Reported measurements

## AlB2
Lab-measured results
bulk modulus: 170 GPa

## CsCl (from single-crystal elastic constants, 293 K)
Lab-measured results
bulk modulus: 18.3 GPa